Reported measurements

Researchers measured Fe3(SO4)4(H2O)14 (P-1, roemerite, Fe(2)-O(12), Fe3+ site, water oxygen, for Fe-O) and found that its bond length is 2.047 Å.
When Cu12As4S13 (binnite, Cu(2) site, shortest, for Cu-S) is measured, the bond length is 2.2 Å.
When La2Zr2O7 (Fd-3m, pyrochlore, for Zr-O) is measured, the bond length is 2.09 Å.
When BaFe12O19 (M-type hexaferrite, Fe 4f1 site to O2, for Fe-O) is measured, the bond length is 1.894 Å.